GaSb (along [100], light holes) | lab-measured | hole mass 0.046 m_e